Measured properties

When ZnSO4 (298 K) is measured, the heat capacity is 99.2 J/(mol K).